Measurements on RhSb3 (Im-3, skutterudite, shorter edge of rectangular anion ring, for Sb-Sb, 298 K) yield a bond length of 2.8 Å.
Measurements on UAsSe (P4/nmm, PbFCl type, for As-As) yield a bond length of 2.815 Å.
Measurements on Fe90Zr10 (amorphous, as-quenched, shorter of two fitted subshells, for Zr-Zr, 298 K) yield a bond length of 3.04 Å.
Measurements on Fe2MgO4 (Fd-3m, spinel, for Fe-O) yield a bond length of 1.97 Å.
By experiment, one obtains for BaTiO3 (tetragonal, Ti-OII bond, equatorial oxygen, for Ti-O, 291 K) a bond length of 2 Å.
By experiment, one obtains for (UOS)4LuS (I4/mmm, for U-O) a bond length of 2.3 Å.
By experiment, one obtains for TbSb (Fm-3m, NaCl type (B1), for Tb-Sb) a bond length of 3.085 Å.
Measurements on Cd(H2O)4(NO3)2 (to water oxygen, 2 longer bonds, for Cd-O) yield a bond length of 2.33 Å.
Measurements on WOCl4 (shorter of two W-O distances in oxygen-bridged chains, for W-O) yield a bond length of 1.8 Å.
By experiment, one obtains for KCu2(H3O2)(SO4)2 (C2/m, shortest of three distances, for S-O) a bond length of 1.4472 Å.
Measurements on GaSb (deduced from lattice constant, for Ga-Sb) yield a bond length of 2.64 Å.
Measurements on LiN2H3BH3 (Pbca, β, for B-N, 298 K) yield a bond length of 1.549 Å.
Measurements on SbBr3 (β, three closer neighbours, for Sb-Br) yield a bond length of 2.49 Å.
Measurements on Fe4N (face-centre Fe_B to N, for Fe-N) yield a bond length of 1.9 Å.
By experiment, one obtains for KHg(SCN)3 (monoclinic, shortest of three distances, for Hg-S) a bond length of 2.45 Å.
By experiment, one obtains for UPt4Ge12 (Im-3, filled skutterudite, shorter edge of Ge4 ring, for Ge-Ge) a bond length of 2.528 Å.